Values from experiment

LiH (753 to 903 K) | measured | activation energy of ionic conduction 1.72 eV